[experimental] GaAs (film, 1.2e+18 carriers per cm³, n-type, Si-doped epitaxial layer, 293 K): electron mobility = 2450 cm²/(V s)
[experimental] PbSe (Fm-3m, rock-salt, 300 K): electron mobility = 1400 cm²/(V s)
[experimental] GaAs (In-doped 1-2e20 cm-3, boron 5e17 cm-3, semi-insulating, LEC): electron mobility = 2150 cm²/(V s)
[experimental] Ga2O3 (R-3c, film, α (corundum), Sn-doped n-type, heteroepitaxial on sapphire with buffer layer): electron mobility = 24 cm²/(V s)
[experimental] CsSnI3 (Hall): electron mobility = 536 cm²/(V s)
[experimental] InP (6.8e+15 carriers per cm³, undoped, n-type, LEC-grown, Hall): electron mobility = 4089 cm²/(V s)
[experimental] Bi2Te3 (300 K): electron mobility = 310 cm²/(V s)
[experimental] Si (approximate, at doping concentration 1e19 cm-3, 300 K): electron mobility = 90 cm²/(V s)
[experimental] InN (film, 2e+20 carriers per cm³, hexagonal, n-type, Hall): electron mobility = 132 cm²/(V s)
[experimental] Se (monoclinic, along perpendicular to (101), 300 K): electron mobility = 2 cm²/(V s)
[experimental] AgInSe2 (n-type): electron mobility = 750 cm²/(V s)
[experimental] MgGa2O4 (2e+18 carriers per cm³, spinel, n-type, maximum measured, Hall, 298 K): electron mobility = 7 cm²/(V s)